compound, source, ordered moment [μB]
"La(Fe0.91Al0.09)13 (Fm-3c, NaZn13 type, FeI site, for Fe)", experimental, 1.1
"Y2Fe14B (P42/mnm, 16k1 site, for Fe, 20 K)", experimental, 2.6
"RbNiCl3 (extrapolated to 0 K, for Ni)", experimental, 1.6
"Lu2Fe14B (4c site, for Fe, 77 K)", experimental, 2.2